{"formula": "RbF (Fm-3m, rock salt, adiabatic, from single-crystal constants, 295 K)", "source": "lab-measured", "bulk modulus [GPa]": 27.72}
{"formula": "BP", "source": "lab-measured", "bulk modulus [GPa]": 172}
{"formula": "V (polycrystal, 298 K)", "source": "lab-measured", "bulk modulus [GPa]": 156}
{"formula": "NaBr (Fm-3m, rock salt, isothermal, from single-crystal constants, 295 K)", "source": "lab-measured", "bulk modulus [GPa]": 19.3}